Researchers measured MnCl2(H2O)2 (shortest of several Mn-Cl distances, for Mn-Cl) and found that its bond length is 2.515 Å.
Researchers measured MnAlF5 (Ama2, to F(3) site, for Al-F) and found that its bond length is 1.71 Å.
Researchers measured RhAs2 (P21/c, arsenopyrite type, anion-anion bond, for As-As, 298 K) and found that its bond length is 2.49 Å.
Researchers measured PbO (Pbcm, powder, yellow (orthorhombic), for Pb-O) and found that its bond length is 2.21 Å.